Task: give the experimental result for LiB3O5 (orthorhombic).
Answer: unit cell a = 8.447 Å, b = 7.379 Å, c = 5.14 Å

Q: What unit cell has been measured for K2CeLaTi4O12 (perovskite, cubic or pseudocubic cell)?
A: a = 3.9 Å.

Task: give the experimental result for UGaCo (P-62m, Fe2P type, 5 K).
Answer: unit cell a = 6.666 Å, c = 3.932 Å

Task: give the experimental result for Na3P (P63/mmc, Na3As type).
Answer: unit cell a = 4.99 Å

Task: give the experimental result for V3Co (Pm-3n, A15).
Answer: unit cell a = 4.681 Å

Task: give the experimental result for PrVO3 (GdFeO3 type).
Answer: unit cell a = 5.477 Å, b = 5.545 Å, c = 7.759 Å

Task: give the experimental result for GeBi2Te4 (trigonal).
Answer: unit cell a = 4.318 Å, c = 41.259 Å

Q: What unit cell has been measured for Zn3(PO4)2(H2O)4 (orthorhombic, 298 K)?
A: a = 10.64 Å, b = 18.36 Å, c = 5.04 Å.

Task: give the experimental result for Ag0.77Sm3SiS7 (hexagonal).
Answer: unit cell a = 10.1 Å, c = 5.664 Å

Task: give the experimental result for KDy2Cl7 (unconventional setting P1121/a).
Answer: unit cell a = 12.739 Å, b = 6.881 Å, c = 12.621 Å

Task: give the experimental result for NdV2Al20 (Fd-3m, CeCr2Al20 type).
Answer: unit cell a = 14.57 Å

Task: give the experimental result for NiAs (P63/mmc, niccolite, 298 K).
Answer: unit cell a = 3.618 Å, c = 5.034 Å

Q: What unit cell has been measured for CsF (cF8)?
A: a = 6.01 Å.

Task: give the experimental result for CoSi (P213, FeSi type (B20)).
Answer: unit cell a = 4.44 Å

Task: give the experimental result for V1.98Cr0.02O3 (β (corundum type), 298 K).
Answer: unit cell a = 4.997 Å, c = 13.926 Å

Task: give the experimental result for Ce7O12 (R-3).
Answer: unit cell a = 10.37 Å, c = 9.67 Å

Task: give the experimental result for Mg6Si4O10(OH)8 (chrysotile, monoclinic).
Answer: unit cell b = 9.24 Å

Task: give the experimental result for KAlSi3O8 (orthoclase).
Answer: unit cell a = 8.561 Å, b = 12.996 Å, c = 7.192 Å

Task: give the experimental result for Na3Mn(PO4)(CO3) (sidorenkite, unique axis c setting, gamma 90.16 deg).
Answer: unit cell a = 8.997 Å, b = 5.163 Å, c = 6.741 Å

Task: give the experimental result for CdTi3C (Pm-3m, cubic antiperovskite).
Answer: unit cell a = 4.229 Å

Q: What unit cell has been measured for Pb0.987Cd0.013Te (300 K)?
A: a = 6.457 Å.

Task: give the experimental result for Na1.86Mn(Fe(CN)6)1.02 (rhombohedral, contains 0.2 wt% water).
Answer: unit cell a = 6.58 Å, c = 18.93 Å

Q: What unit cell has been measured for Os?
A: a = 2.73 Å, c = 4.31 Å.

Q: What unit cell has been measured for Mg5Tb (F-43m, Cd45Sm11 type)?
A: a = 22.32 Å.

Q: What unit cell has been measured for HoPd3S4 (Pm-3n, powder, NaPt3O4 type)?
A: a = 6.635 Å.

Q: What unit cell has been measured for Tl2Ba2CaCu2O8 (tetragonal)?
A: a = 3.855 Å, c = 29.318 Å.

Q: What unit cell has been measured for Eu2SiO4 (high-temperature form, orthorhombic)?
A: a = 5.656 Å, b = 7.137 Å, c = 9.767 Å.

Task: give the experimental result for Se (Fd-3m, film, diamond cubic, metastable intermediate phase on slow heating).
Answer: unit cell a = 6.04 Å

Q: What unit cell has been measured for Cd (P63/mmc, hcp)?
A: a = 2.973 Å, c = 5.607 Å.

Q: What unit cell has been measured for TaN (δ, fcc)?
A: a = 4.336 Å.

Task: give the experimental result for Rb3W2Cl9 (K7_1 type).
Answer: unit cell a = 7.25 Å, c = 16.98 Å

Task: give the experimental result for Mo3Si.
Answer: unit cell a = 4.89 Å